| formula | thermal conductivity [W/(m K)], measured |
|---|---|
| BeO (ceramic, sample density 2.8 g/cm3, approximate, 1273 K) | 20 |
| SrTiO3 (perovskite, lattice part, 300 K) | 12 |
| Co (polycrystal, 400 K) | 85 |
| B (200 K) | 45 |
| BeO (ceramic, 873 K) | 62.8 |
| Ti (very pure, 20-25 °C, 298 K) | 22 |
| Cu5Sn2Te7 (1.4e+21 carriers per cm³, metal-like, hole-doped, 300 K) | 15.1 |
| W (bcc, 273 K) | 190 |
| W (873 K) | 112.5 |
| Mo (bcc, room temperature or 0-100 C mean) | 145 |
| Al (473 K) | 243 |
| Cd (distorted hexagonal, 273 K) | 98 |
| Sn2P2S6 (component along Cartesian axis 1, 298 K) | 0.5 |
| Cu (RRR 3000, smoothed fit to measured data, 700 K) | 374 |
| Ti (1500 K) | 24.5 |
| Ni (film, electroplated) | 84 |
| BeO (ceramic, ceramic of 2.80 g/cm3, 298 K) | 159.1 |
| SnSe (total, along c, 300 K) | 1.9 |
| SiO2 (quartz, 293 K) | 7.6 |
| Al2O3 (typical heat sink material, 300 K) | 17 |
| Al2O3 (sapphire, 100 K) | 480 |
| Pt (highest-purity specimen, 100 K) | 79 |
| Na2CO3 (solid) | 1.254 |
| Cu (298 K) | 406.1 |
| Si (high purity, 300 K) | 148 |
| CeB6 (ceramic, lattice part, Wiedemann-Franz electronic part subtracted, hot-pressed sample, 298 K) | 11.3 |
| TiO2 (P42/mnm, rutile, along c, 400 K) | 8.5 |
| Nb (Im-3m, bcc, 100 K) | 55.2 |
| SiO2 (amorphous, 1223 K) | 2.68 |
| Sn0.99In0.01Se (polycrystal, p-type, parallel to pressing direction, 823 K) | 0.36 |
| Cu (Fm-3m, fcc, 293 K) | 410 |
| ZrO2 (ceramic, 373 K) | 2 |